Laboratory data

Experiments find that ErGdO3 (Ia-3, cubic) has a unit cell of a = 10.736 Å.
Experiments find that Mn1.9Cr0.1O3 (orthorhombic low-temperature modification, 183 K) has a unit cell of a = 9.397 Å, b = 9.415 Å, c = 9.378 Å.
Experiments find that LaS (fcc monochalcogenide) has a unit cell of a = 5.852 Å.
Experiments find that Al2Ce (Fd-3m, C15 (Cu2Mg type)) has a unit cell of a = 8.06 Å.
Experiments find that Bi2Te3 (R-3m, tellurobismuthite) has a unit cell of a = 4.39 Å, c = 30.6 Å.
Experiments find that Ca5(SiO4)2(SO4) (orthorhombic, axis setting with a = 1018 pm) has a unit cell of b = 15.408 Å.
Experiments find that Nb3Bi (Pm-3n, A15, high temperature and pressure phase) has a unit cell of a = 5.32 Å.
Experiment gives TiAu4 (I4/m, NiMo4 type) a unit cell of a = 6.485 Å.
Experiments find that UCo (cubic) has a unit cell of a = 6.356 Å.
Experiment gives K2AgBi(NO2)6 (J2_1 or related cubic structure) a unit cell of a = 10.97 Å.
Experiments find that Al2O3 (δ, tetragonal cell) has a unit cell of a = 7.96 Å, c = 23.4 Å.
Experiment gives Np (P4212, β, high-temperature phase) a unit cell of a = 4.897 Å, c = 3.388 Å.
Experiments find that Fe3AlN (cubic) has a unit cell of a = 3.797 Å.
Experiments find that NaZn13 (cF112) has a unit cell of a = 12.28 Å.
Experiments find that Sn (α) has a unit cell of a = 6.48 Å.
Experiments find that Ag3Sb (hcp) has a unit cell of a = 2.985 Å, c = 4.81 Å.